Values from experiment

## CaSnSi3O9(H2O)2 (Pnna, stokesite, calculated from unit cell)
Lab-measured results
density: 3.211 g/cm³

## As (α, trigonal)
Lab-measured results
density: 5.73 g/cm³

## KAg(CN)2 (298 K)
Lab-measured results
density: 2.36 g/cm³

## Mg (polycrystal, extruded, microwave sintered powder, 98.5% purity, 0.12% porosity)
Lab-measured results
density: 1.738 g/cm³

## Ag (pure)
Lab-measured results
density: 10.5 g/cm³

## Na3AlF6 (P21/c, cryolite (P2_1/n), 298 K)
Lab-measured results
density: 2.965 g/cm³

## Cu2SrGeS4 (trigonal, directly measured, not X-ray)
Lab-measured results
density: 4 g/cm³

## Na2SO4 (288 to 298 K)
Lab-measured results
density: 2.69 g/cm³